Values from experiment

| formula | solid solubility [per cm³], experimental |
|---|---|
| SiC (maximum, grown by modified Lely method, for N) | 5e+20 |
| Si (some tabulated values extrapolated from lower temperatures, for Ag, 1473 K) | 6e+15 |
| Si (maximum, for Sb, 1598 K) | 7e+19 |
| SiC (P63mc, 4H, maximum, grown by LTLPE, for Al) | 7e+20 |
| Si (maximum, equilibrium, at the melting point, for C) | 3.5e+17 |
| Si (for B, 1173 K) | 1e+20 |
| SiC (maximum, at high growth temperature, for N) | 8e+20 |
| InAs (codoped, Zn/S = 1:1, total Zn + S, for Zn + S, 1073 K) | 7.9e+20 |